Reported measurements

compound	effective paramagnetic moment (measured) [μB]
Fe0.305Pt0.695 (per Fe atom, includes Pt contribution, superparamagnetic clusters, for Fe)	8.1
CoCl2 (for Co)	5.18
Fe (Im-3m, bcc, from Curie-Weiss law, paramagnetic state, for Fe)	3.13
K2ReBr6 (for Re)	3.53
LiFePO4 (Pnma, powder, olivine, solid-state-reacted sample, under 1% Li vacancies, for Fe)	5.38
Rb2CrCl4 (for Cr)	5.8
Gd2(SO4)3(H2O)8 (for Gd, 298 K)	7.81
KMn0.98Ni0.02F3 (average over Mn and Ni)	5.97
(NH4)2MnF5 (for Mn)	4
FeI2 (P-3m1, CdI2 type, for Fe)	5.88
PrBi (Fm-3m, NaCl type, for Pr)	3.52
Gd4Rh3 (for Gd)	7.92
DyTl3 (Pm-3m, AuCu3 type, fit below 200 K, for Dy)	11.3
Nd2(SO4)3(H2O)8 (for Nd)	3.81
CeP (above 10 K, for Ce)	2.56
Zn0.999845Mn0.000155 (polycrystal, 155 ppm Mn, cold-rolled, common value above 27 ppm, for Mn)	4.28
CoTiO3 (R-3, ilmenite, for Co)	4.91
Li2MnF6 (for Mn, 300 K)	3.84
Ho4Au (amorphous, splat-cooled foil, high-temperature Curie-Weiss fit, for Ho)	10.8
VO2 (metallic phase above 340 K, for V)	2.33
NiRh2O4 (tetragonally distorted spinel, for Ni, 20 to 380 K)	3.38
PuCl3 (P63/m, LaCl3 type, for Pu)	1.1
NdCo2B2 (for Nd)	3.27
Fe0.05Au0.95 (spin-glass alloy, clusters may enhance moment, for Fe)	4.9